Measured properties

## Ba0.99Ca0.01Ti0.98Zr0.02O3 (orthorhombic-tetragonal coexistence, with 0.08 wt% Ga2O3 added)
Experimental results
ferroelectric Curie temperature: 120 °C

## BaTi0.9Zr0.1O3 (ceramic, rhombohedral)
Experimental results
ferroelectric Curie temperature: 83 °C

## (K0.4Na0.6Nb0.955Sb0.045O3)0.964(BiFeO3)0.006(Bi0.5Na0.5ZrO3)0.03 (ceramic)
Experimental results
ferroelectric Curie temperature: 237 °C

## Pb(Mg0.3333Nb0.6667)0.67Ti0.33O3 (approximate, permittivity peak at 100 Hz, non-poled, transition to cubic phase)
Experimental results
ferroelectric Curie temperature: 150 °C